Q: What activation energy of diffusion has been measured for LiAl (for Li)?
A: 0.12 eV.

Q: What activation energy of diffusion has been measured for CsCl (Pm-3m, α (CsCl structure), approximate, common value for Ar, Kr and Xe, for Ar)?
A: 1.2 eV.

Task: give the experimental result for Ti (Im-3m, β (bcc), self-diffusion, component assigned to monovacancy mechanism, for Ti).
Answer: activation energy of diffusion 2.6 eV

Q: What activation energy of diffusion has been measured for Si (for Sb, 1463 to 1678 K)?
A: 3.65 eV.

Q: What activation energy of diffusion has been measured for Co (for Fe)?
A: 2.6253 eV.

Q: What activation energy of diffusion has been measured for PbSe (for Cl, 673 to 1123 K)?
A: 0.45 eV.

Q: What activation energy of diffusion has been measured for ZrCr2H0.04 (hexagonal Laves, for H)?
A: 0.06 eV.

Task: give the experimental result for GaAs (intrinsic diffusivity (p = ni), doubly positive defect term, for Be).
Answer: activation energy of diffusion 3.86 eV

Q: What activation energy of diffusion has been measured for CdTe (for Cu)?
A: 0.57 eV.

Q: What activation energy of diffusion has been measured for PbS (n-type, excess Pb at least 1e18 cm-3, for Pb, 773 to 1073 K)?
A: 1.35 eV.

Q: What activation energy of diffusion has been measured for KBr (high-temperature intrinsic term of two-exponential fit, thermal annealing, for Na, 573 to 883 K)?
A: 1.68 eV.

Q: What activation energy of diffusion has been measured for NaCl (vacancy-pair contribution, for Cl)?
A: 2.54 eV.

Q: What activation energy of diffusion has been measured for Si (intrinsic, neutral vacancy term, for As)?
A: 3.44 eV.

Task: give the experimental result for Fe (bcc, for N).
Answer: activation energy of diffusion 0.79573 eV

Q: What activation energy of diffusion has been measured for Ge (for Li)?
A: 0.51 eV.

Q: What activation energy of diffusion has been measured for GaAs (anomalous diffusion, for Au, 1013 to 1298 K)?
A: 1 eV.